Experimental results

As measured, Nd (α, hexagonal sites) is found to have a Néel temperature of 19 K.
As measured, Ce0.85La0.15In3 is found to have a Néel temperature of 8.4 K.
Rb2MnF4 was studied experimentally, and its Néel temperature equals 38.5 K.
Mn0.65Fe0.35Ge (P213, B20, helimagnetic ordering) was studied experimentally, and its Néel temperature equals 150 K.
SmZn2 (Imma, KHg2 type) was studied experimentally, and its Néel temperature equals 45 K.
Cr (cubic) was studied experimentally, and its Néel temperature equals 310 K.
Fe0.68Rh1.32O3 was studied experimentally, and its Néel temperature equals 290 K.
As measured, Tm (P63/mmc, hcp) is found to have a Néel temperature of 56 K.
As measured, Na0.5CoO2 (further transitions at 52 K and 24 K) is found to have a Néel temperature of 88 K.
TbCuSi (P63/mmc, Ni2In type) was studied experimentally, and its Néel temperature equals 16 K.
As measured, NaCrSe2 is found to have a Néel temperature of 40 K.
BaCu3V2O8(OH)2 (C2/m, vesignieite) was studied experimentally, and its Néel temperature equals 9 K.
NiCl2 (hexagonal layered) was studied experimentally, and its Néel temperature equals 50 K.
NiO (NaCl structure) was studied experimentally, and its Néel temperature equals 523 K.
As measured, NdRh4B4 is found to have a Néel temperature of 1.3 K.
As measured, PrCrO3 (Pnma, Cr sublattice) is found to have a Néel temperature of 239 K.
As measured, Sr2CoOsO6 (double perovskite, upper of two magnetic transitions; second at 70 K) is found to have a Néel temperature of 108 K.
CaRhO3 (Cmcm, post-perovskite, canted antiferromagnet) was studied experimentally, and its Néel temperature equals 90 K.
As measured, IrMn3 (atomically disordered phase) is found to have a Néel temperature of 730 K.
As measured, TmNi2B2C is found to have a Néel temperature of 1.5 K.
As measured, Ca2Fe2O5 is found to have a Néel temperature of 725 K.
As measured, UCu1.1Sn0.9 (P63/mmc, CaIn2 type) is found to have a Néel temperature of 60 K.
TbCuSi (cosinusoidally modulated transverse spin structure) was studied experimentally, and its Néel temperature equals 16 K.
Rb2Mn0.5Ni0.5F4 was studied experimentally, and its Néel temperature equals 68.7 K.